Laboratory data

Q: What refractive index has been measured for Na4SnBe2(Si3O9)2(H2O)2 (C2/c, at 589 nm, sorensenite, greatest principal value)?
A: 1.6.

Task: give the experimental result for CaCO3 (R-3c, at 1497 nm, calcite, in the basal plane, 293 K).
Answer: refractive index 1.6

Task: give the experimental result for SiO2 (amorphous, at 546.07 nm, fused silica, 1101 K).
Answer: refractive index 1.5

Q: What refractive index has been measured for PbO2 (at 589 nm, plattnerite, in the basal plane)?
A: 2.4.

Task: give the experimental result for BaSiO3(H2O)6 (at 589 nm, orthorhombic, least principal value).
Answer: refractive index 1.5

Task: give the experimental result for BaTiO3 (cubic, visible light, 413 K).
Answer: refractive index 2.4

Task: give the experimental result for Cu (at 1260 nm).
Answer: refractive index 0.5

Q: What refractive index has been measured for K4Ce(SO4)4(H2O)2 (greatest principal value, 298 K)?
A: 1.6.

Q: What refractive index has been measured for ZnO (P63mc, wurtzite, far infrared, below TO phonon (static), along c, 298 K)?
A: 3.

Q: What refractive index has been measured for Al2OSiO4 (at 589 nm, α, least principal value)?
A: 1.7.

Q: What refractive index has been measured for PbFCl (at 589 nm, matlockite, along c)?
A: 2.

Task: give the experimental result for BI3.
Answer: refractive index 2.3

Q: What refractive index has been measured for Na4B10O17(H2O)4 (at 589 nm, biringuccite, middle principal value)?
A: 1.5.

Q: What refractive index has been measured for C (Fd-3m, at 430.8 nm, diamond)?
A: 2.5.

Q: What refractive index has been measured for Cs2SO4 (at 589 nm)?
A: 1.6.

Q: What refractive index has been measured for GaP (near the band gap, on its long-wavelength side, 300 K)?
A: 3.3.

Q: What refractive index has been measured for SiO2 (amorphous, at 3706.7 nm, vitreous silica, 298 K)?
A: 1.4.

Task: give the experimental result for (NPF2)4 (at 589 nm, least principal value, 293 K).
Answer: refractive index 1.4

Q: What refractive index has been measured for Na3AlF6 (at 589 nm, cryolite, monoclinic, mean of the principal indices)?
A: 1.3.

Task: give the experimental result for SiO2 (quartz, typical value, along c).
Answer: refractive index 1.6

Task: give the experimental result for NH4Gd(SO4)2(H2O)4 (n_x of biaxial crystal, least principal value).
Answer: refractive index 1.5

Task: give the experimental result for InP (at 399.9 nm, 524 K).
Answer: refractive index 3.9

Task: give the experimental result for Au (film, at 4830 nm, electrolytically deposited).
Answer: refractive index 1.8

Task: give the experimental result for Pt (yellow light).
Answer: refractive index 2.1